W by measurement -> vacancy formation energy 3.8 eV
Mo (monovacancy formation enthalpy) by measurement -> vacancy formation energy 3.2 eV
Fe (Fm-3m, γ (fcc)) by measurement -> vacancy formation energy 1.7 eV
Cu (fcc, zero-Zn end of Cu-Zn alloy series) by measurement -> vacancy formation energy 1.14 eV
Fe (α, paramagnetic) by measurement -> vacancy formation energy 1.6 eV
Pt (Fm-3m, fcc) by measurement -> vacancy formation energy 1.35 eV
Ag (near melting point, for Ag) by measurement -> vacancy formation energy 1.09 eV
Ag (average of experimental values) by measurement -> vacancy formation energy 1.1 eV
Cd (monovacancy, trapping model analysis) by measurement -> vacancy formation energy 0.39 eV
Mg (single-vacancy assignment uncertain) by measurement -> vacancy formation energy 0.89 eV
Ge (deduced as self-diffusion activation energy minus vacancy migration energy) by measurement -> vacancy formation energy 2.7 eV
Au (extrapolated to zero specimen radius) by measurement -> vacancy formation energy 0.98 eV